Measured properties

Task: give the experimental result for CsGeI3.
Answer: band gap 1.63 eV

Task: give the experimental result for GaN (77 K).
Answer: band gap 3.4 eV

Q: What band gap has been measured for Mo6S3Br6 (direct, scanning tunneling spectroscopy)?
A: 1.64 eV.

Q: What band gap has been measured for Ca12Al14O33 (stoichiometric insulating C12A7, approximate)?
A: 7.0 eV.

Task: give the experimental result for GaAs (direct, E0 transition, modulated reflectivity).
Answer: band gap 1.52 eV

Q: What band gap has been measured for Si (indirect, 90 K)?
A: 1.13 eV.

Q: What band gap has been measured for Nb2O5 (approximate)?
A: 3.49 eV.

Task: give the experimental result for Sb2Te3 (R-3m, indirect, 293 K).
Answer: band gap 0.21 eV

Q: What band gap has been measured for ZnTe (direct, from absorption edge, zero-pressure value of fit, absorption, 298 K)?
A: 2.27 eV.

Task: give the experimental result for GaN (zincblende, direct, 300 K).
Answer: band gap 3.2 eV

Task: give the experimental result for P (black phosphorus, direct, bulk, approximate).
Answer: band gap 0.3 eV

Task: give the experimental result for Fe2O3 (R-3c, hematite, indirect).
Answer: band gap 2.2 eV

Q: What band gap has been measured for ZnS?
A: 3.72 eV.

Q: What band gap has been measured for CdSe (77 K)?
A: 1.82 eV.

Task: give the experimental result for InSb (approximate).
Answer: band gap 0.23 eV

Q: What band gap has been measured for SiC (β (cubic, 3C), indirect)?
A: 2.42 eV.

Task: give the experimental result for Ga0.04In0.96As (direct; n-type, n = 1-4e17 cm-3, optical absorption, 77 K).
Answer: band gap 0.43 eV

Q: What band gap has been measured for CuBr (F-43m, zincblende)?
A: 2.99 eV.

Task: give the experimental result for AlAs (indirect).
Answer: band gap 2.13 eV

Task: give the experimental result for GaN (cubic, direct, extrapolated to 0 K, 0 K).
Answer: band gap 3.28 eV

Q: What band gap has been measured for Ga0.51In0.49P (film, lattice-matched on GaAs)?
A: 1.88 eV.

Q: What band gap has been measured for ZnSe (approximate)?
A: 2.8 eV.

Q: What band gap has been measured for As2O3 (senarmontite type)?
A: 4.0 eV.

Q: What band gap has been measured for GaN (p-type)?
A: 3.4 eV.

Q: What band gap has been measured for CuInSe2 (direct, 77 K)?
A: 1.04 eV.

Q: What band gap has been measured for AlN (approximate value)?
A: 6.0 eV.

Q: What band gap has been measured for B (300 K)?
A: 1.58 eV.

Task: give the experimental result for AlN (P63mc, wurtzite, direct).
Answer: band gap 6.19 eV

Task: give the experimental result for ZrO2 (monoclinic).
Answer: band gap 5.2 eV

Task: give the experimental result for CaF2.
Answer: band gap 11.8 eV

Task: give the experimental result for BN (hexagonal).
Answer: band gap 5.6 eV

Task: give the experimental result for Cs3Sb (Fm-3m, DO3).
Answer: band gap 1.6 eV